By experiment, one obtains for Dy6WO12 (cubic) a unit cell of a = 10.64 Å.
By experiment, one obtains for RbBr (Fm-3m, rock-salt, 298 K) a unit cell of a = 6.85 Å.
By experiment, one obtains for V3Rh5 (ε, orthorhombic) a unit cell of a = 5.42 Å.
By experiment, one obtains for Na2Mg3Fe2Si8O22(OH)2 (magnesio-riebeckite) a unit cell of a = 9.71 Å.
By experiment, one obtains for BiTeI (P-3m1, hexagonal layered, 298 K) a unit cell of a = 4.3 Å, c = 6.8 Å.
By experiment, one obtains for Mg3BN3 (hexagonal, Mg3BN3(I), low-pressure phase) a unit cell of c = 16.04 Å.
Measurements on GeGa4Se8 (F-43m, high-temperature modification, ZnS structural type) yield a unit cell of a = 5.45 Å.
Measurements on Na2.44V4P4O17(OH) yield a unit cell of a = 13.72 Å, b = 6.31 Å, c = 16.14 Å.
Measurements on PuC (Fm-3m, NaCl type, carbide likely carbon-deficient) yield a unit cell of a = 4.97 Å.
Measurements on GdCo12B6 (R-3m, SrNi12B6 type, 200 K) yield a unit cell of a = 9.44 Å, c = 7.44 Å.
By experiment, one obtains for Cu2HgSiS4 (wurtz-stannite, 300 K) a unit cell of c = 6.27 Å.
Measurements on RbGa(SO4)2(H2O)12 (alum) yield a unit cell of a = 12.29 Å.
By experiment, one obtains for Cs0.4Cu0.4Fe1.6F6 (hexagonal tungsten bronze) a unit cell of a = 7.46 Å, c = 7.59 Å.
By experiment, one obtains for Al2O3 (α) a unit cell of a = 4.76 Å, c = 12.99 Å.
Measurements on NiSi (MnP structure, 298 K) yield a unit cell of a = 5.18 Å, b = 3.32 Å, c = 5.61 Å.
By experiment, one obtains for CsCuTiF6 (Fd-3m, RbNiCrF6 type) a unit cell of a = 10.39 Å.
By experiment, one obtains for HgTe (F-43m, zincblende, 300 K) a unit cell of a = 6.46 Å.
Measurements on Ge (Ge III (tP12), high-pressure phase retained at ambient pressure) yield a unit cell of a = 5.93 Å, c = 6.98 Å.
By experiment, one obtains for Au0.619Ag0.141Cu0.240 (Fm-3m, fcc, nominal composition, quenched from 600 C) a unit cell of a = 3.98 Å.
By experiment, one obtains for FeO(OH) (γ, lepidocrocite) a unit cell of a = 3.07 Å, b = 12.53 Å, c = 3.88 Å.
By experiment, one obtains for ScAg2 (I4/mmm, MoSi2 type) a unit cell of a = 3.52 Å, c = 8.99 Å.
Measurements on NiMnO2(OH) (powder, A21am setting; hydrogen omitted from formula on card, 296 K) yield a unit cell of a = 2.86 Å, b = 14.65 Å, c = 5.27 Å.
Measurements on LaO0.55F1.88 (Fm-3m, fluorite, limiting solid solution, interstitial anions) yield a unit cell of a = 5.82 Å.
Measurements on CoSb2 (orthorhombic) yield a unit cell of c = 6.42 Å.
By experiment, one obtains for CdSe0.63Te0.37 (P63mc, powder, wurtzite) a unit cell of a = 4.42 Å, c = 7.2 Å.
Measurements on PtTe2 (P-3m1, powder, Cd(OH)2 type, 293 K) yield a unit cell of a = 4.03 Å, c = 5.22 Å.
Measurements on AmO2F2 (R-3m, UO2F2 type, rhombohedral) yield a unit cell of a = 4.14 Å, c = 15.85 Å.
Measurements on CsTbGeS4 (orthorhombic) yield a unit cell of a = 6.42 Å, b = 6.72 Å, c = 17.69 Å.
By experiment, one obtains for Zn2Hg2SF6 (cubic) a unit cell of a = 10.78 Å.
Measurements on Ni0.4975Ti0.5025 (cubic austenite) yield a unit cell of a = 3.02 Å.
Measurements on BaTiO3 (perovskite (E2_1), indexed as cubic perovskite type) yield a unit cell of a = 3.98 Å.